{"formula": "CaFe2O4", "source": "measured", "density [g/cm³]": 4.68}
{"formula": "TaN (hexagonal)", "source": "measured", "density [g/cm³]": 14.3}
{"formula": "RhSbSe (pyrite-type derivative, ordered, 298 K)", "source": "measured", "density [g/cm³]": 8.56}
{"formula": "Fe60Ni15P16B6Al3 (amorphous)", "source": "measured", "density [g/cm³]": 7.22}
{"formula": "AgGaS2 (I-42d, chalcopyrite)", "source": "measured", "density [g/cm³]": 4.72}
{"formula": "S (amorphous, specific gravity, water at 0 C = 1)", "source": "measured", "density [g/cm³]": 1.919}
{"formula": "Fe3(SO4)4(H2O)22 (bilinite)", "source": "measured", "density [g/cm³]": 1.875}
{"formula": "NH4NO3 (solid, given as specific gravity)", "source": "measured", "density [g/cm³]": 1.73}
{"formula": "CuLaS2 (monoclinic)", "source": "measured", "density [g/cm³]": 5.3}
{"formula": "Tm2S3", "source": "measured", "density [g/cm³]": 6.27}
{"formula": "TaS2 (2s)", "source": "measured", "density [g/cm³]": 6.93}
{"formula": "Pr (P63/mmc, dhcp, 298 K)", "source": "measured", "density [g/cm³]": 6.782}
{"formula": "ScSi1.66", "source": "measured", "density [g/cm³]": 3.393}
{"formula": "Y3Al5O12 (Ia-3d, garnet, doped with 1 at.% Nd)", "source": "measured", "density [g/cm³]": 4.56}
{"formula": "Ni3GaSb (ε, hexagonal, calculated from lattice parameters)", "source": "measured", "density [g/cm³]": 8.56}
{"formula": "Cs3BP2 (calculated from X-ray cell)", "source": "measured", "density [g/cm³]": 3.548}
{"formula": "Yb (Fm-3m, fcc, 298 K)", "source": "measured", "density [g/cm³]": 6.959}
{"formula": "Cu6Sn5 (η)", "source": "measured", "density [g/cm³]": 8.27}
{"formula": "Pd5Al3", "source": "measured", "density [g/cm³]": 9.073}
{"formula": "Mo0.72Re0.28 (Im-3m, bcc, nominal Mo-43Re by weight)", "source": "measured", "density [g/cm³]": 13.4}
{"formula": "LaNi5H6", "source": "measured", "density [g/cm³]": 6.43}
{"formula": "Pb5(VO4)3Cl (P63/m, vanadinite, calculated from lattice constants)", "source": "measured", "density [g/cm³]": 6.929}
{"formula": "Ca3Si3O9(H2O) (rosenhahnite, X-ray density from cell)", "source": "measured", "density [g/cm³]": 2.905}
{"formula": "CuPb13Sb7S24 (orthorhombic, calculated from lattice constants)", "source": "measured", "density [g/cm³]": 6.391}